compound	elastic constant C12 (measured) [GPa]
In (bct, 429.7 K)	39.1
PbF2 (300 K)	47.2